Experimental results

formula, source, melting point [K]
Se, experimental, 500
TiFe2, experimental, 1700
V2O5, experimental, 961
"Al2O3 (ruby, ruby, 0.05 wt% Cr)", experimental, 2313
Na2WO4, experimental, 968.7
"Co0.66Nb0.34 (Fd-3m, C15 Laves, congruent)", experimental, 1793
Al(NO3)3(H2O)9, experimental, 346.15
Mn, experimental, 1520
Cl2O (solid), experimental, 152.6
H3PO4 (orthorhombic), experimental, 316
CaMgSi2O6 (incongruent), experimental, 1665
Ca (solid II), experimental, 1123
Na2WO4, experimental, 969
Tl5Te3, experimental, 723
TiN, experimental, 3290
RbN3, experimental, 590.15